Reported measurements

compound	activation energy of diffusion (measured) [kJ/mol]
Mg2SiO4 (olivine, self-diffusion, for Si)	380
Fe0.96Zn0.04 (interdiffusion, for Zn, 1068 to 1169 K)	247.5